Laboratory data

## Ge (3d5/2, for Ge)
Experimental results
core-level binding energy: 29.2 eV

## In (3s, for In)
Experimental results
core-level binding energy: 826.4 eV

## I (M5 (3d5/2), for I)
Experimental results
core-level binding energy: 620 eV

## MoSi2 (Si 2p, for Si)
Experimental results
core-level binding energy: 99.36 eV